Laboratory data

Experiment gives YB41Si1.2 a unit cell of a = 16.74 Å, b = 17.667 Å, c = 9.511 Å.
Experiment gives DyInAu (P-62m, powder, Fe2P type) a unit cell of c = 3.902 Å.
Experiment gives HgGa2Te4 (tetragonal) a unit cell of c = 12.03 Å.
Experiment gives KAlSi3O8 (triclinic K-feldspar, diagenetic, natural) a unit cell of c = 7.208 Å.
Experiment gives NaI (300 K) a unit cell of a = 6.46 Å.
Experiment gives Cu3KTe2 (Ag3CsS2 type) a unit cell of a = 16.453 Å, b = 4.294 Å, c = 8.661 Å.
Experiment gives FeAsS (arsenopyrite, triclinic) a unit cell of a = 5.76 Å, b = 5.69 Å, c = 5.785 Å.
Experiment gives CrLaS3 (triclinic, average cell of layered misfit structure) a unit cell of a = 5.94 Å, b = 17.2 Å, c = 66.2 Å.
Experiment gives YBa2Cu3O7 (orthorhombic 123) a unit cell of c = 11.7 Å.
Experiments find that CuPb(SO4)(OH)2 (linarite) has a unit cell of a = 9.701 Å.
Experiments find that MgAg (Pm-3m, CsCl type, 298 K) has a unit cell of a = 3.31 Å.
Experiments find that W2N (powder, β) has a unit cell of a = 4.126 Å.
Experiment gives BaO (face-centered cubic) a unit cell of a = 5.53 Å.
Experiments find that CsCl0.6Br0.4 (Pm-3m, CsCl type, 298 K) has a unit cell of a = 4.19 Å.
Experiments find that Po (cubic) has a unit cell of a = 3.35 Å.
Experiment gives B (tetragonal, 298 K) a unit cell of c = 5.07 Å.
Experiment gives Al2O3 (α) a unit cell of a = 4.74 Å, c = 12.96 Å.
Experiment gives Tl2Ba1.6Sr0.4Ca2Cu3O10 (polycrystal, 2223, tetragonal, pyrolyzed filament, nominal composition, oxygen content not determined) a unit cell of a = 3.85 Å, c = 35.61 Å.
Experiments find that La2MoO6 (tetragonal) has a unit cell of a = 4.1 Å, c = 16.02 Å.
Experiments find that Pb3O4 (minium, tetragonal) has a unit cell of a = 8.815 Å, c = 6.565 Å.
Experiments find that Na3InP2 (monoclinic) has a unit cell of a = 9.401 Å, b = 7.371 Å, c = 15.358 Å.
Experiments find that Sr3Cr2UO9 (cubic perovskite-related) has a unit cell of a = 8 Å.
Experiment gives Pb0.92La0.08Zr0.392Ti0.588O3 (ceramic, tetragonal perovskite) a unit cell of a = 4.029 Å, c = 4.074 Å.
Experiments find that CaCO3 (vaterite, orthorhombic cell) has a unit cell of a = 8.472 Å, b = 7.158 Å, c = 4.127 Å.
Experiments find that CsZnNdTe3 (orthorhombic, 153 K) has a unit cell of a = 4.47 Å, b = 16.665 Å, c = 11.866 Å.
Experiments find that RhF3 (R-3c, VF3 type) has a unit cell of a = 4.875 Å, c = 13.58 Å.
Experiments find that (NH4)2AgBi(NO2)6 has a unit cell of a = 11.1 Å.
Experiment gives MnWO4 (wolframite, 298 K) a unit cell of a = 4.834 Å, b = 5.758 Å, c = 4.999 Å.
Experiment gives K2NaPdF6 (I4/mmm, tetragonal, F-centred cell) a unit cell of a = 8.3 Å, c = 8.72 Å.
Experiment gives KInF4 (orthorhombic) a unit cell of a = 7.93 Å, b = 7.76 Å, c = 12.57 Å.
Experiments find that Cs2LiCrF6 (2L elpasolite, Cs2LiGaF6 type) has a unit cell of a = 6.248 Å, c = 5.106 Å.
Experiment gives Cd(NH3)6(ClO4)2 (Fm-3m, K2PtCl6 type) a unit cell of a = 11.59 Å.